Measured properties

By experiment, one obtains for Na3Al(SO4)3 (R-3) a unit cell of a = 13.376 Å, c = 8.933 Å.

By experiment, one obtains for FeS2 (Pa-3, pyrite, natural crystal, trace As) a unit cell of a = 5.419 Å.

By experiment, one obtains for TaSe2 (P-6m2, 4Ha) a unit cell of c = 25.399 Å.

Measurements on TiAl2 (I41/amd, r-TiAl2, HfGa2 type) yield a unit cell of a = 3.971 Å, c = 24.313 Å.

By experiment, one obtains for Rb0.3Ga0.1W0.9O3 (P6mm, hexagonal tungsten bronze) a unit cell of a = 7.26 Å, c = 3.76 Å.

Measurements on Nb3Te4 yield a unit cell of a = 10.671 Å, c = 3.647 Å.

By experiment, one obtains for Ca3Fe4(OH)6(H2O)3(AsO4)4 (arseniosiderite) a unit cell of a = 17.76 Å, b = 19.53 Å, c = 11.3 Å.

By experiment, one obtains for CeAu2Si2 (I4/mmm, powder, ThCr2Si2 type) a unit cell of a = 4.326 Å, c = 10.24 Å.

By experiment, one obtains for SrLiTa2O6F (Fd-3m, pyrochlore) a unit cell of a = 10.47 Å.

By experiment, one obtains for NH4ClO4 (F-43m, cubic, H0_5, high-temperature phase, above 240 °C) a unit cell of a = 7.7 Å.

By experiment, one obtains for NaFe(SO4)2 (monoclinic) a unit cell of a = 8.02 Å, b = 5.14 Å, c = 7.18 Å.

Measurements on CdLa2S4 (I-43d, Th3P4 type) yield a unit cell of a = 8.703 Å.

By experiment, one obtains for Ba2BiIrO6 (Fm-3m, cubic rock-salt-ordered double perovskite, 500 K) a unit cell of a = 8.518 Å.

By experiment, one obtains for Pr0.6Dy0.4Al2 a unit cell of a = 7.93 Å.

Measurements on NH4Mg(H2O)2BP2O8(H2O) (hexagonal) yield a unit cell of a = 9.529 Å, c = 15.736 Å.

Measurements on Na2CO3 (P63/mmc, α, 770 K) yield a unit cell of a = 5.207 Å, c = 6.471 Å.